## AgBr (low temperature)
Experimental results
static permittivity: 10.6

## SiC (R3m, 15R, in the basal plane)
Experimental results
static permittivity: 9.7

## BaGa0.4Fe11.6O19 (ceramic, M-type hexaferrite, radio frequency, sintered at 920 C with 3 wt% Bi2O3, about 4-7% porosity, 298 K)
Experimental results
static permittivity: 16.36

## GaSb (zincblende)
Experimental results
static permittivity: 14.8

## Ba2Ti9O20 (ceramic, microwave, about 4 GHz, single-phase)
Experimental results
static permittivity: 39.8

## Ca0.5Sm0.5Mg0.25Ti0.75O3 (ceramic, at 4.91 GHz)
Experimental results
static permittivity: 34

## BaBi0.3Co1.2Ti1.2Fe9.3O19 (ceramic, M-type hexaferrite, real part at 10 MHz, sintered at 900 C)
Experimental results
static permittivity: 16.66

## MgSO4 (at 0.5 MHz, 293 K)
Experimental results
static permittivity: 8.2

## KNbO3 (epsilon11, clamped, along a)
Experimental results
static permittivity: 37

## Ca0.3Li0.35Sm0.35TiO3 (ceramic, perovskite, microwave, 2 GHz)
Experimental results
static permittivity: 114

## Ca2B6O11(H2O)5 (colemanite, component eps33, at 1 kHz, 293 K)
Experimental results
static permittivity: 25

## Pb3MgNb2O9 (film, tetragonally distorted perovskite, approximate, zero bias, 10 kHz, strained 200-300 nm MOCVD film, along c)
Experimental results
static permittivity: 1000

## ZnS (sphalerite)
Experimental results
static permittivity: 7.8

## Na0.47Bi0.47Ba0.06TiO3 (ceramic, at 1 kHz)
Experimental results
static permittivity: 1402

## GaSe (along c)
Experimental results
static permittivity: 6.2

## K0.45Na0.45Li0.05Ag0.05Nb0.95Ta0.05O3 (ceramic, perovskite, at 1 kHz, 298 K)
Experimental results
static permittivity: 975

## K2CrO4 (at 60 MHz, 298 K)
Experimental results
static permittivity: 7.3

## Ba3Zr0.15Ni0.0375Zn0.9125Ta1.900O9 (ceramic, perovskite, at microwave frequency)
Experimental results
static permittivity: 30.7

## Zr0.8Sn0.2TiO4 (ceramic, microwave frequency, no dopant, sintered at 1600 C)
Experimental results
static permittivity: 38.9

## Ba3(Zr0.0645Zn0.816Ni0.1625Ta1.957)O9 (ceramic, microwave frequency, sintered 1520 C 48 h)
Experimental results
static permittivity: 28

## Sr2Nb2O7 (ceramic, at 1 kHz, approximate, 92-96% dense, some samples with ZnO additions, 293 K)
Experimental results
static permittivity: 57

## (Ca0.4Sm0.4TiO3)0.5(Li0.5Nd0.5TiO3)0.5 (ceramic, at 5 GHz)
Experimental results
static permittivity: 106

## KH2PO4 (small alternating voltage, along b, 298 K)
Experimental results
static permittivity: 42

## TlBr (290 K)
Experimental results
static permittivity: 30.4